Reported measurements

Be (total resistivity, 99.9+% pure, along c, 300 K) by measurement -> resistivity 4.4 μΩ cm
Ag0.798Pd0.202 (400 K) by measurement -> resistivity 11 μΩ cm
Cs (bcc, 300 K) by measurement -> resistivity 21 μΩ cm
Ba (polycrystal, 100 K) by measurement -> resistivity 8.8 μΩ cm
C (graphite, natural crystal, Ticonderoga, along c) by measurement -> resistivity 3000 μΩ cm
Pt (commercially pure, 293 K) by measurement -> resistivity 11 μΩ cm
Hg (solid, ideal, residual resistivity subtracted, 150 K) by measurement -> resistivity 13 μΩ cm
Cu (hard drawn, average value) by measurement -> resistivity 1.8 μΩ cm
Na0.6ReO3 (Na content approximate, 298 K) by measurement -> resistivity 30 μΩ cm
K (conductivity, 273 K) by measurement -> resistivity 6.2 μΩ cm
Cu (technical-grade copper) by measurement -> resistivity 1.7 μΩ cm
Rb (293 K) by measurement -> resistivity 13 μΩ cm
Cu (Fm-3m, fcc, 293 K) by measurement -> resistivity 1.7 μΩ cm
Bi2Sr2CaCu2O8 (Tc 86 K, in the basal plane, 300 K) by measurement -> resistivity 417 μΩ cm
Fe0.734Co0.259Cr0.007 (polycrystal, textured sheet, nominal composition, percentages taken as weight) by measurement -> resistivity 22 μΩ cm
Zr by measurement -> resistivity 42 μΩ cm
Li (solid at melting point, 454 K) by measurement -> resistivity 16 μΩ cm
Fe0.28TaS2 (300 K) by measurement -> resistivity 27 μΩ cm
Mn (γ (fct), approximate, electrolytically deposited, 298 K) by measurement -> resistivity 40 μΩ cm
Al (conductivity, annealed, 99.997% purity, 293 K) by measurement -> resistivity 2.6 μΩ cm
C (graphite, natural crystal, sample EP-7, in the basal plane, 298 K) by measurement -> resistivity 41 μΩ cm
Ca70Al29.8Au0.2 (amorphous, metallic glass) by measurement -> resistivity 280 μΩ cm
Be (P63/mmc, hcp) by measurement -> resistivity 2.8 μΩ cm
WC (hexagonal) by measurement -> resistivity 12 μΩ cm
Tm (293 K) by measurement -> resistivity 79 μΩ cm
Cs (Im-3m, bcc, 273 K) by measurement -> resistivity 18 μΩ cm
Au0.5577Pd0.4423 (273 K) by measurement -> resistivity 18 μΩ cm
Ni0.799Fe0.170Mo0.031 (79% Ni, 5% Mo, hydrogen annealed sheet) by measurement -> resistivity 65 μΩ cm
NbSi2 (film, formed by reacting metal on polysilicon) by measurement -> resistivity 50 μΩ cm
Au (293 K) by measurement -> resistivity 2.2 μΩ cm
Th (metal made by iodide process, 293 K) by measurement -> resistivity 13 μΩ cm
Ti (α hcp) by measurement -> resistivity 42 μΩ cm